Measured properties

Q: What unit cell has been measured for Ti3SiC2?
A: a = 3.07 Å, c = 17.67 Å.

Task: give the experimental result for Na0.46Bi0.46Ca0.08Ti0.92Hf0.08O3 (R3c, ceramic, rhombohedral perovskite R3c, nominal composition, coexisting with P4bm phase, 298 K).
Answer: unit cell a = 5.497 Å, c = 13.494 Å

Task: give the experimental result for HfS1.0Se1.0.
Answer: unit cell a = 3.694 Å, c = 6.061 Å

Task: give the experimental result for NH3K3C60 (orthorhombic).
Answer: unit cell a = 14.97 Å, b = 14.9 Å, c = 13.69 Å

Task: give the experimental result for Se4S2N4(SbF6)2 (295 K).
Answer: unit cell a = 10.619 Å, b = 16.523 Å, c = 9.873 Å

Task: give the experimental result for Th2Pd (I4/mcm, CuAl2 type).
Answer: unit cell a = 7.33 Å, c = 5.93 Å

Q: What unit cell has been measured for RbI (calculated from density assuming 4 formula units per cubic cell, Avogadro number 6.2e23)?
A: a = 7.33 Å.

Task: give the experimental result for CoF2 (P42/mnm, rutile type).
Answer: unit cell a = 4.699 Å, c = 3.196 Å